Task: give the experimental result for Y3Al5O12 (Ia-3d).
Answer: refractive index 1.8

Task: give the experimental result for SrSO4 (at 589 nm, celestite, single listed value).
Answer: refractive index 1.6